- Si ((111) face, type-A epitaxial interface, p-type, laterally homogeneous, with NiSi2, 298 K): Schottky barrier for holes (experimental) 0.45 eV
- GaAs ((100) face, 8e+16 carriers per cm³, p-type, clean interface, image-force corrected, with Au, 298 K): Schottky barrier for holes (experimental) 0.5 eV
- SiC (P63mc, 4H, p-type, before anneal, with Au): Schottky barrier for holes (experimental) 1.5 eV
- GaTe ((0001) face, laterally homogeneous contact, with Al): Schottky barrier for holes (experimental) 0.72 eV
- Si ((100) face, p-type, epitaxial, tentatively 6-fold interface, with NiSi2): Schottky barrier for holes (experimental) 0.73 eV
- Si (p-type, amorphous alloy contact, annealed, with Mo58Ni42): Schottky barrier for holes (experimental) 0.42 eV
- Si (p-type, amorphous alloy contact, as-sputtered, with Mo58Ni42): Schottky barrier for holes (experimental) 0.42 eV
- Cu2O (interface formed by partial thermal oxidation of Cu, with Cu): Schottky barrier for holes (experimental) 0.7 eV
- Si ((001) face, polycrystalline silicide, laterally homogeneous, with PtSi): Schottky barrier for holes (experimental) 0.23 eV
- CdTe (p-type, Br2-methanol-etched surface, with Ni): Schottky barrier for holes (experimental) 0.65 eV
- Si ((100) face, with Au, 77 K): Schottky barrier for holes (experimental) 0.35 eV
- Ge (film, no sulfur segregation, approximate, with NiGe, 298 K): Schottky barrier for holes (experimental) 0.1 eV
- Si (with W, 300 K): Schottky barrier for holes (experimental) 0.45 eV
- GaP (p-type): Schottky barrier for holes (experimental) 0.94 eV
- Si ((001) face, laterally homogeneous, image-force corrected, with TiSi2): Schottky barrier for holes (experimental) 0.55 eV
- SiC (P63mc, 6H, p-type, with Au): Schottky barrier for holes (experimental) 1.4 eV
- Ge (with Au): Schottky barrier for holes (experimental) 0.07 eV
- Hg0.68Cd0.32Te (p-type, with Cr): Schottky barrier for holes (experimental) 0.23 eV
- InP ((100) face, p-type, chemically etched surface, with Ni, 300 K): Schottky barrier for holes (experimental) 1.1 eV
- Zn3P2 (approximate, Schottky diode, with Mg): Schottky barrier for holes (experimental) 0.8 eV
- Si (p-type Si, thermally evaporated contact, with ErSi2): Schottky barrier for holes (experimental) 0.7 eV
- Si ((100) face, epitaxial (100) silicide, 8-fold interface, 1x2 reconstructed, with CoSi2): Schottky barrier for holes (experimental) 0.41 eV
- Si (p-type, with NiSi2): Schottky barrier for holes (experimental) 0.43 eV
- SiC (P63mc, 6H, p-type, with Au): Schottky barrier for holes (experimental) 1.1 eV